{"formula": "PbWO4", "source": "lab-measured", "density [g/cm³]": 8.29}
{"formula": "ZnAl2O4 (gahnite)", "source": "lab-measured", "density [g/cm³]": 4.607}
{"formula": "SiO2 (quartz, given as specific gravity)", "source": "lab-measured", "density [g/cm³]": 2.66}
{"formula": "Na4(Al3Si3O12)Cl (P-43n, sodalite, calculated from X-ray cell)", "source": "lab-measured", "density [g/cm³]": 2.3}
{"formula": "Yb (one of several solid forms)", "source": "lab-measured", "density [g/cm³]": 6.98}
{"formula": "Pr (hcp, 293 K)", "source": "lab-measured", "density [g/cm³]": 6.77}
{"formula": "Rb2Se", "source": "lab-measured", "density [g/cm³]": 3.22}
{"formula": "Mn2Ru(CN)6(H2O)8 (monoclinic, from measured lattice constants)", "source": "lab-measured", "density [g/cm³]": 1.9}